Values from experiment

[experimental] Nb4AlC3 (ceramic, 298 K): heat capacity = 158 J/(mol K)
[experimental] Ni (293 K): heat capacity = 25.7 J/(mol K)
[experimental] Ir (mean over the temperature range, 291 to 373 K): heat capacity = 26 J/(mol K)
[experimental] Fe0.877S (pyrrhotite, 296.68 K): heat capacity = 49.78 J/(mol K)
[experimental] Ni (mean over 0 to 100 C, 273 to 373 K): heat capacity = 26.5 J/(mol K)
[experimental] RbBr (298.15 K): heat capacity = 52.76 J/(mol K)
[experimental] Pr (298 K): heat capacity = 27.61 J/(mol K)
[experimental] Cr2K2(SO4)4(H2O)24 (mean over the temperature range, 292 to 324 K): heat capacity = 1350 J/(mol K)
[experimental] Sn (291 K): heat capacity = 25.8 J/(mol K)
[experimental] H2O (ice, 273 K): heat capacity = 37.2 J/(mol K)
[experimental] MgWO4 (296.01 K): heat capacity = 109 J/(mol K)
[experimental] Sn (mean over range, 273 to 373 K): heat capacity = 26.8 J/(mol K)